Values from experiment

According to lab measurements, SbSI (at 633 nm, ferroelectric, along b, 285 K) has a refractive index of 3.57.
According to lab measurements, PtSi (film, at 1240 nm, polycrystalline film) has a refractive index of 1.8.
In the laboratory, CdTe (F-43m, at 10200 nm, zincblende) shows a refractive index of 2.671.
According to lab measurements, Si (at 4000 nm, 298 K) has a refractive index of 3.425.